Na2Mg6Si8O22F2 (C2/m, fluor-magnesio-richterite) | experimental | density 2.994 g/cm³